Reported measurements

In the laboratory, Pt (sublimation enthalpy, 298.15 K) shows a cohesive energy of 565 kJ/mol.
In the laboratory, In (standard enthalpy of atomisation at 298 K, 298 K) shows a cohesive energy of 243 kJ/mol.
According to lab measurements, PbCO3 (standard enthalpy of atomisation at 298 K, 298 K) has a cohesive energy of 2360 kJ/mol.
In the laboratory, Ce (enthalpy of atomization at 298.15 K, 298.15 K) shows a cohesive energy of 423 kJ/mol.
According to lab measurements, Zr (atomization enthalpy at 298 K, 298 K) has a cohesive energy of 611 kJ/mol.
According to lab measurements, Tl (heat of atomization at 25 C, 298 K) has a cohesive energy of 182 kJ/mol.
In the laboratory, Ra (bcc) shows a cohesive energy of 160 kJ/mol.
In the laboratory, Bi shows a cohesive energy of 210 kJ/mol.
According to lab measurements, Eu (heat of sublimation) has a cohesive energy of 178 kJ/mol.
According to lab measurements, Zn (sublimation enthalpy at 298 K, 298 K) has a cohesive energy of 131 kJ/mol.
In the laboratory, Ca (Fm-3m, α, A1 (fcc), enthalpy of sublimation at 298 K, 298 K) shows a cohesive energy of 178 kJ/mol.
In the laboratory, Cs (enthalpy of atomization) shows a cohesive energy of 79 kJ/mol.